Laboratory data

In the laboratory, CsNiCl3 (upper of two transitions) shows a Néel temperature of 4.84 K.
In the laboratory, Cs2FeBr5(H2O) shows a Néel temperature of 14.2 K.
In the laboratory, Cr2S3 (hexagonal) shows a Néel temperature of 125 K.
In the laboratory, UO2 (uraninite) shows a Néel temperature of 30 K.
In the laboratory, UO2 (Fm-3m, fluorite, approximate value, simultaneous with Jahn-Teller distortion) shows a Néel temperature of 30 K.
In the laboratory, Fe3(PO4)2(OH)2(H2O)6 (ferrostrunzite) shows a Néel temperature of 44 K.
According to lab measurements, U2Os3Al9 (Y2Co3Ga9 type) has a Néel temperature of 7 K.
In the laboratory, NiF2 (P42/mnm, rutile) shows a Néel temperature of 73.3 K.
According to lab measurements, GdBa2Cu3O7 (Gd sublattice ordering, slightly oxygen-deficient) has a Néel temperature of 2.25 K.
According to lab measurements, La2CuO4 (Cmce, orthorhombic, approximate, lightly hole-doped by excess oxygen, La2CuO4+y) has a Néel temperature of 240 K.
In the laboratory, Na2Mn2Si2O7 shows a Néel temperature of 26 K.
According to lab measurements, DyFeO3 (Pnma, orthorhombic perovskite, canted, weak ferromagnetism) has a Néel temperature of 645 K.
According to lab measurements, MnS (α) has a Néel temperature of 151 K.
According to lab measurements, Mn3O(SeO3)3 (C2/m, powder, lower of two antiferromagnetic transitions) has a Néel temperature of 4.5 K.
According to lab measurements, FeF3 (R-3c, rhombohedral) has a Néel temperature of 363.12 K.
According to lab measurements, Sr2CoIrO6 (double perovskite, lower of two magnetic transitions) has a Néel temperature of 60 K.
In the laboratory, Mn0.26Zn0.74 (α', ordered Cu3Au type, neutron diffraction indicates about 20 K lower) shows a Néel temperature of 130 K.
According to lab measurements, BiFeO3 (perovskite, approximate, G-type with incommensurate spin cycloid) has a Néel temperature of 640 K.
According to lab measurements, Nd2CuO4 (I4/mmm, T') has a Néel temperature of 255 K.
In the laboratory, Pr2CuO4 (I4/mmm, T', approximate) shows a Néel temperature of 290 K.
In the laboratory, YCrO3 (powder) shows a Néel temperature of 139 K.
According to lab measurements, UC0.12N0.88 (Fm-3m, NaCl type) has a Néel temperature of 30 K.
In the laboratory, Sr8Mn3N8 (Sr8[MnN3]2[MnN2], isotypic with monoclinic Sr8[FeN3]2[FeN2]) shows a Néel temperature of 10 K.
In the laboratory, URh2Si2 (I4/mmm, ThCr2Si2 type) shows a Néel temperature of 130 K.